Experimental results

Q: What static permittivity has been measured for ZnO (zincite, clamped, along c)?
A: 8.81.

Task: give the experimental result for Pr2O3 (film, single-crystal epitaxial film).
Answer: static permittivity 30

Q: What static permittivity has been measured for Na2CO3 (at 1 kHz)?
A: 7.14.

Task: give the experimental result for La5CrTi3O15 (ceramic, A5B4O15-type cation-deficient hexagonal perovskite, microwave frequency, sintered at 1650 C for 2 h).
Answer: static permittivity 34.8

Q: What static permittivity has been measured for BaTiO3 (eps33, constant stress, poled)?
A: 1900.

Q: What static permittivity has been measured for Dy2BaCuO5 (ceramic, at 10.56 GHz)?
A: 14.9.

Task: give the experimental result for BaSO4 (baryte, along c).
Answer: static permittivity 7.65

Q: What static permittivity has been measured for H2O (ice, 243 K)?
A: 99.